Measured properties

Pb (298 K) | lab-measured | standard entropy 15.65 cal/(mol K)
AlSb (298 K) | lab-measured | standard entropy 15.36 cal/(mol K)